Values from experiment

## Ca3SiO5 (powder, M1, high-temperature polymorph)
Measured results
unit cell: a = 12.332 Å, b = 7.142 Å, c = 25.42 Å

## Be13Mg (Fm-3c, D2_3)
Measured results
unit cell: a = 10.166 Å

## ZrSiO4 (I41/amd, zircon, natural lunar, colorless)
Measured results
unit cell: a = 6.606 Å, c = 5.991 Å

## Pb7S2Br10 (hexagonal)
Measured results
unit cell: c = 4.33 Å

## AsI3 (P3212, high-temperature, hexagonal)
Measured results
unit cell: a = 7.2 Å, c = 21.47 Å

## NaF (fcc, 298 K)
Measured results
unit cell: a = 4.623 Å

## Al2CoO4 (cubic)
Measured results
unit cell: a = 8.117 Å

## Mn (Fm-3m, γ, A1 (fcc), phase stable 1100-1138 C)
Measured results
unit cell: a = 3.86 Å

## Cs2PoCl6 (face-centered cubic)
Measured results
unit cell: a = 10.59 Å

## LaGe (FeB type)
Measured results
unit cell: b = 4.134 Å

## MgGa1.6Fe0.4O4 (Fd-3m, polycrystal, spinel, slowly cooled)
Measured results
unit cell: a = 8.286 Å

## Ge0.3Na0.7Sb0.7Te1.7 (cubic, metastable, quenched)
Measured results
unit cell: a = 6.257 Å

## Tl2Ba2CuO6 (body-centered tetragonal)
Measured results
unit cell: a = 3.83 Å, c = 23.2 Å

## NaSi7O13(OH)3(H2O)4 (magadiite, natural)
Measured results
unit cell: a = 7.25 Å, b = 7.25 Å, c = 15.69 Å

## Ca0.44Sr0.56F2 (film, epitaxial on Si(111))
Measured results
unit cell: a = 5.66 Å

## Ni3C
Measured results
unit cell: a = 2.66 Å, c = 4.34 Å